Reported measurements

[measured] Si (p-type Si, polycrystalline metal, with Hf): Schottky barrier for holes = 0.69 eV
[measured] Si ((111) face, epitaxial, 8-fold type B interface, with CoSi2): Schottky barrier for holes = 0.44 eV
[measured] GaAs (p-type): Schottky barrier for holes = 0.52 eV
[measured] InP ((100) face, p-type, chemically etched surface, with Pd, 300 K): Schottky barrier for holes = 0.81 eV
[measured] Si (p-type Si, with NiSi): Schottky barrier for holes = 0.38 eV
[measured] Al0.48In0.52As (film, p-type, MBE epilayer on InP, with Al): Schottky barrier for holes = 0.91 eV
[measured] InP ((100) face, p-type, chemically etched surface, with Au, 300 K): Schottky barrier for holes = 0.79 eV
[measured] CuGaS2 (effective, ideality factor 1.22, with Au): Schottky barrier for holes = 0.56 eV
[measured] Si ((100) face, p-type, polycrystalline contact, with Yb): Schottky barrier for holes = 0.64 eV
[measured] SiC (P63mc, 4H, p-type, with Ni, 573 K): Schottky barrier for holes = 1.2 eV
[measured] Si ((100) face, 5e+15 carriers per cm³, p-type; effective barrier lowered by about 10% facets at inhomogeneous epitaxial interface, with NiSi2): Schottky barrier for holes = 0.64 eV
[measured] Si ((100) face, epitaxial, 8-fold and 7-fold 2x1 interface, with CoSi2): Schottky barrier for holes = 0.41 eV
[measured] GaAs ((100) face, p-type, with Co): Schottky barrier for holes = 0.61 eV
[measured] Si ((110) face, epitaxial (110) silicide, tentatively 8-fold interface, with CoSi2): Schottky barrier for holes = 0.42 eV
[measured] GaSb (p-type, with Au): Schottky barrier for holes = 0.07 eV
[measured] InP (p-type, with Au): Schottky barrier for holes = 0.76 eV
[measured] C (diamond, p-type, with Al): Schottky barrier for holes = 1.9 eV
[measured] SiC (P63mc, 6H, p-type, contact deposited at 900 C, with WC, 473 K): Schottky barrier for holes = 1.9 eV
[measured] GaAs ((110) face, in situ cleaved, p-type, with Au): Schottky barrier for holes = 0.2 eV
[measured] AlSb (vacuum cleaved, with Au, 77 K): Schottky barrier for holes = 0.59 eV
[measured] CdTe (with Sb): Schottky barrier for holes = 0.97 eV
[measured] GaP (with Au, 298 K): Schottky barrier for holes = 0.75 eV
[measured] SiC (4H, before anneal, with Ni): Schottky barrier for holes = 1.3 eV
[measured] SiC (4H, alloyed Al(70%)/Ti contact, p-type ion-implanted, thermionic field emission analysis): Schottky barrier for holes = 0.95 eV
[measured] GaAs (film, effective barrier, epitaxial τ MnAl with AlAs interlayer on p-type GaAs, ideality 1.09, with MnAl): Schottky barrier for holes = 0.55 eV
[measured] Si (typical value, clean interface, zero field, with Ag, 300 K): Schottky barrier for holes = 0.54 eV
[measured] C (Fd-3m, diamond, with Au, 298 K): Schottky barrier for holes = 1.4 eV
[measured] GaAs ((100) face, p-type, chemically etched surface, with Al, 300 K): Schottky barrier for holes = 0.65 eV
[measured] AlAs (p-type): Schottky barrier for holes = 0.96 eV
[measured] InP ((100) face, p-type, in air, with Rh): Schottky barrier for holes = 0.31 eV
[measured] Si ((100) face, p-type, (100) silicide, 6-fold coordinated interface, with NiSi2): Schottky barrier for holes = 0.73 eV
[measured] AlSb (p-type, with Au, 300 K): Schottky barrier for holes = 0.54 eV